Experiment gives Sn (Fd-3m, α, from the omega^-2 moment of the phonon spectrum (Debye-Waller factor)) a Debye temperature of 161 K.
Experiments find that Zn (calorimetric) has a Debye temperature of 328 K.